Task: give the experimental result for Si (one value listed for both Si and polysilicon).
Answer: thermal conductivity 160 W/(m K)

Task: give the experimental result for Pt (298 K).
Answer: thermal conductivity 71.59 W/(m K)